Experiment gives CuCl (cubic) a static permittivity of 8.
Experiments find that LiTaO3 (along c) has a static permittivity of 44.
Experiments find that Bi3.2Sm0.8Ti3O12 (ceramic, randomly oriented plate-like grains) has a static permittivity of 270.
Experiment gives Ag3AsS3 (proustite, in the basal plane) a static permittivity of 20.
Experiments find that BeAl2O4 (along a, 298 K) has a static permittivity of 9.4.
Experiment gives NaBr (bulk) a static permittivity of 6.
Experiments find that SiO2 (amorphous, low audio frequency, 298 K) has a static permittivity of 3.8.
Experiments find that PbZn0.0667Nb0.1333Zr0.4Ti0.4O3 (at 1 kHz, poled) has a static permittivity of 2220.